Experimental results

compound, source, superconducting temperature [K]
La0.5Y0.5FeAsO0.6, experimental, 43.1
La1.855Sr0.145CuO4, experimental, 36
"Bi2Sr2CaCu2O8 (Bi2212, moderately underdoped)", experimental, 83
LaRhSi (SrSi2 type), experimental, 4.35
HgBa2Ca2Cu3O8 (oxygen content 8+delta), experimental, 133
CeCu2.1Si2 (approximate value), experimental, 0.78
"ScIr2 (Fd-3m, C15)", experimental, 2.5
KTl1.5C4, experimental, 2.7